Reported measurements

- Mn(OH)Cl (α, β-Zn(OH)Cl type): unit cell (measured) a = 6.07 Å, b = 6.91 Å, c = 11.46 Å
- AgCd3 (P63/mmc, A3): unit cell (measured) a = 3.07 Å, c = 4.81 Å
- C60 (fcc): unit cell (measured) a = 14.198 Å
- Cu0.6Ge0.3Cr1.4Se3 (tetragonal, 70 mol% Cr2Se3): unit cell (measured) c = 9.156 Å
- Rb7Th6F31 (R-3, rhombohedral): unit cell (measured) a = 15.39 Å, c = 10.73 Å
- TmBa2Cu3O7 (nominal O7): unit cell (measured) a = 3.829 Å
- Sb (rhombohedral): unit cell (measured) a = 4.31 Å
- CsV3(H2O)2(B2P4O16(OH)4) (monoclinic): unit cell (measured) a = 9.588 Å, b = 18.408 Å, c = 5.035 Å
- Kr (Fm-3m, cubic close packed, extrapolated to 0 K, 0 K): unit cell (measured) a = 5.646 Å
- NH4ScF4 (P4/mmm, KAlF4 type): unit cell (measured) a = 4.06 Å, c = 6.67 Å
- LaBGeO5 (P31, stillwellite type): unit cell (measured) a = 7.02 Å, c = 6.879 Å
- KInSnS4 (trigonal): unit cell (measured) a = 3.698 Å, c = 24.52 Å
- TaCo2 (α, hexagonal): unit cell (measured) a = 4.797 Å, c = 7.827 Å
- Fe2Cr0.98Mn0.02Al (powder, B2 type, disordered, Heusler-type cell, twice the B2 cell edge, 298 K): unit cell (measured) a = 5.861 Å
- W0.64N (P63/mmc, δ_H^III): unit cell (measured) a = 2.87 Å, c = 11 Å
- AlPO4(H2O)2 (metavariscite): unit cell (measured) a = 5.16 Å, b = 9.47 Å, c = 8.47 Å
- Mg6BN5 (hexagonal): unit cell (measured) a = 5.397 Å, c = 10.585 Å
- Cu3Ge (P63/mmc, hcp): unit cell (measured) a = 2.626 Å, c = 4.204 Å
- CaI2 (hexagonal): unit cell (measured) a = 4.489 Å, c = 6.964 Å
- MnAl(PO4)(OH)2(H2O) (eosphorite): unit cell (measured) a = 10.436 Å, b = 13.495 Å, c = 6.923 Å
- CuAlS2 (I-42d, chalcopyrite, 298 K): unit cell (measured) a = 5.32 Å, c = 10.43 Å
- Pd2SnCu (cabriite): unit cell (measured) a = 7.88 Å, b = 7.88 Å, c = 3.94 Å
- Mg7Al2(OH)18Ca(SO4)2(H2O)12 (P-3c1, wermlandite): unit cell (measured) a = 9.303 Å, c = 22.57 Å
- K2MnF4 (I4/mmm, K2NiF4 type, tetragonal, 300 K): unit cell (measured) a = 4.171 Å, c = 13.259 Å
- Ca3(SiO3(OH))2(H2O)2 (afwillite): unit cell (measured) a = 16.27 Å, b = 5.63 Å, c = 13.23 Å
- Ba3Yb(PO4)3 (I-43d, powder, eulytite): unit cell (measured) a = 10.461 Å
- Gd2O2S (P-3m1, hexagonal La2O3 type): unit cell (measured) a = 3.851 Å, c = 6.667 Å
- LiMgN (filled zincblende): unit cell (measured) a = 4.97 Å
- Zn2Ho8(SiO4)6O2 (P63/m): unit cell (measured) a = 9.28 Å, c = 6.67 Å
- NdCu2Sn2 (P4/nmm, CaBe2Ge2 type): unit cell (measured) a = 4.432 Å, c = 10.264 Å
- V2H (β, pseudotetragonal bcc-derived subcell, stress-free, 298 K): unit cell (measured) a = 3.002 Å, c = 3.311 Å
- Cu2HgGeS4 (orthorhombic, high-temperature modification): unit cell (measured) a = 7.681 Å